## BaSr2Mn2Si4O14 (at 589 nm, taikanite, middle principal value)
Experimental results
refractive index: 1.792

## As2S3 (amorphous, zero-frequency limit, electronic part only, 298 K)
Experimental results
refractive index: 2.41

## LiNbO3 (at 530 nm, in the basal plane)
Experimental results
refractive index: 2.325

## CuSO4(H2O)5 (P-1, at 589 nm, chalcanthite, middle principal value)
Experimental results
refractive index: 1.537

## K3Li2Nb5O15 (at 532.1 nm, along c)
Experimental results
refractive index: 2.198

## NaCl (Fm-3m, at 706.52 nm, halite)
Experimental results
refractive index: 1.5388

## Cd2MgCl6(H2O)12 (at 589 nm, greatest principal value, 298 K)
Experimental results
refractive index: 1.5769

## AlN (at 1550 nm)
Experimental results
refractive index: 2

## Ca4Si2O6(OH)2(CO3) (at 589 nm, fukalite, middle principal value)
Experimental results
refractive index: 1.6

## GaP (at 5000 nm, cubic)
Experimental results
refractive index: 2.94

## CdF2 (at 589 nm, cubic, 298 K)
Experimental results
refractive index: 1.56

## LiFePO4 (at 589 nm, triphylite, middle principal value)
Experimental results
refractive index: 1.7